## MnCo0.98Zr0.02Ge (Pnma, polycrystal, TiNiSi type, 5 K)
Measured results
saturation moment per atom: 1.24 μB

## Co (close-packed)
Measured results
saturation moment per atom: 1.7 μB

## YCo12B6 (polycrystal, SrNi12B6 type, average moment per Co)
Measured results
saturation moment per atom: 0.278 μB

## NdCo2.5Fe1.5B
Measured results
saturation moment per atom: 1.23 μB

## Mn2WSn (Fm-3m, L21, at 4.2 or 5 K)
Measured results
saturation moment per atom: 0.385 μB

## Er2Fe17N2.7 (P63/mmc, Th2Ni17 type, 4.2 K)
Measured results
saturation moment per atom: 0.945 μB

## Mn2Sb (P4/nmm, Cu2Sb (C38) type, extrapolated to 0 K, 0 K)
Measured results
saturation moment per atom: 0.624 μB

## MgFe2O4 (spinel)
Measured results
saturation moment per atom: 0.157 μB

## TbOs2 (P63/mmc, MgZn2 type, 0 K)
Measured results
saturation moment per atom: 2.43 μB

## Pr2Fe14B (tetragonal, 300 K)
Measured results
saturation moment per atom: 1.88 μB

## Mg1.2Fe1.6Sn0.2O4 (Fd-3m, spinel, 77 K)
Measured results
saturation moment per atom: 0.251 μB

## MnSi (field-induced saturation, low temperature)
Measured results
saturation moment per atom: 0.2 μB

## Gd3Fe5O12 (garnet, 0 K)
Measured results
saturation moment per atom: 0.75 μB

## Yb3Fe5O12 (Ia-3d, garnet, 0 K)
Measured results
saturation moment per atom: 0.00345 μB

## Fe0.75Rh0.25 (extrapolated to 0 K)
Measured results
saturation moment per atom: 2.39 μB

## Ni0.937Ta0.063
Measured results
saturation moment per atom: 0.28 μB

## Tm (ferromagnetic moment at about 0 K)
Measured results
saturation moment per atom: 7.14 μB

## DyCoFe3B
Measured results
saturation moment per atom: 0.533 μB

## EuS (Fm-3m, rock-salt)
Measured results
saturation moment per atom: 3.44 μB

## MnFe2O4 (Fd-3m, spinel, 300 K)
Measured results
saturation moment per atom: 0.461 μB

## Ni0.9069Al0.0931 (extrapolated to 0 K, 0 K)
Measured results
saturation moment per atom: 0.34 μB

## Fe0.67Co0.33
Measured results
saturation moment per atom: 2.52 μB

## Gd0.91Pr0.09 (hcp, saturation moment, field along easy b-axis, along b)
Measured results
saturation moment per atom: 6.63 μB

## (Rh0.05Pd0.95)0.99Fe0.01 (Fm-3m, fcc, printed per Fe atom)
Measured results
saturation moment per atom: 0.108 μB

## MnAs0.9P0.1 (Pnma, MnP type, field-induced ferromagnetic state, double-helical at zero field, below about 100 K)
Measured results
saturation moment per atom: 0.8 μB

## NiFe2O4 (Fd-3m, spinel, from saturation magnetization at 0 K, 0 K)
Measured results
saturation moment per atom: 0.329 μB

## Nd3Co6Ni7B2
Measured results
saturation moment per atom: 0.722 μB

## Co2ZrAl (at 4.2 or 5 K)
Measured results
saturation moment per atom: 0.152 μB

## Gd3Y3Fe23H17 (Fm-3m, powder, Th6Mn23 type, 4.2 K)
Measured results
saturation moment per atom: 0.765 μB

## Y2Fe14B (4.2 K)
Measured results
saturation moment per atom: 1.85 μB

## Dy2Fe14BH4.6 (at 2 T, 4.2 K)
Measured results
saturation moment per atom: 0.634 μB

## Fe (extrapolated to 0 K, 0 K)
Measured results
saturation moment per atom: 2.22 μB